## V3Ga
Measured results
superconducting temperature: 14 K